Reported measurements

| compound | Frenkel pair formation energy [kcal/mol], measured |
|---|---|
| CaF2 (Fm-3m, fluorite, for F) | 65 |